[measured] Ar (solid, at 0 K): cohesive energy = 0.08 eV per atom
[measured] ZrO2: cohesive energy = 7.573 eV per atom
[measured] NaCl (0 K): cohesive energy = 3.3 eV per atom
[measured] C (four-coordinate structure): cohesive energy = 7.39 eV per atom
[measured] Nb: cohesive energy = 7.71 eV per atom
[measured] Hg (solid, heat of sublimation at 0 K, 0 K): cohesive energy = 0.67371 eV per atom
[measured] Kr (solid): cohesive energy = 0.12 eV per atom
[measured] Cr (bcc): cohesive energy = 4.1 eV per atom
[measured] InSb (enthalpy of atomisation): cohesive energy = 2.78 eV per atom
[measured] Ni (0 K): cohesive energy = 4.435 eV per atom
[measured] Al (sublimation energy): cohesive energy = 3.42 eV per atom
[measured] Pb: cohesive energy = 2 eV per atom
[measured] Rh (Fm-3m, fcc): cohesive energy = 5.78 eV per atom
[measured] ZnO: cohesive energy = 3.55 eV per atom
[measured] Ba (heat of atomization): cohesive energy = 1.82 eV per atom
[measured] Al9Co2 (derived from measured elemental cohesive energies and formation heat): cohesive energy = 3.88 eV per atom
[measured] Mo2C (β, hexagonal, atomization energy from thermochemical data at 298 K, 298 K): cohesive energy = 7.18 eV per atom
[measured] Bi (trigonal): cohesive energy = 2.17 eV per atom
[measured] Zn (P63/mmc, hcp): cohesive energy = 1.35 eV per atom
[measured] C (Fd-3m, diamond): cohesive energy = 7.41 eV per atom
[measured] Au (corrected to 0 K, 0 K): cohesive energy = 3.81 eV per atom
[measured] CaCl2: cohesive energy = 4.23 eV per atom
[measured] ZnS (F-43m, zincblende): cohesive energy = 3.11 eV per atom
[measured] Ni (sublimation energy): cohesive energy = 4.46 eV per atom
[measured] Co (298 K): cohesive energy = 4.575 eV per atom
[measured] Be (heat of sublimation at 298 K, 298 K): cohesive energy = 3.38 eV per atom
[measured] Cu (Fm-3m, fcc): cohesive energy = 3.52 eV per atom
[measured] Mn (cubic): cohesive energy = 2.92 eV per atom
[measured] Np (orthorhombic): cohesive energy = 4.9 eV per atom
[measured] Nb2O5 (atomization enthalpy at 298 K, from measured heats, 298 K): cohesive energy = 6.85 eV per atom
[measured] C (P63/mmc, graphite): cohesive energy = 7.39 eV per atom
[measured] O (cubic): cohesive energy = 2.6 eV per atom